Reported measurements

Be (1000 K) | lab-measured | thermal conductivity 90.8 W/(m K)